Values from experiment

compound	heat capacity (measured) [cal/(mol K)]
Fe3C (Pnma, cementite, 298 K)	25
Mn5N2 (298 K)	42
C (graphite, 300 K)	2.1
Pt (300 K)	6.2
FeBr2 (298 K)	20
Li2TiO3 (298 K)	26
Eu (bcc, 298 K)	6.5
MgSiO3 (298 K)	20
Hf (mean over 25-100 C, 298 to 373 K)	6.2
ZnSO4(H2O)6 (298 K)	85
La(NO3)3(H2O)6 (mean over range, 273 to 289 K)	101
Hf (contains 2.8% Zr, 298.15 K)	6.2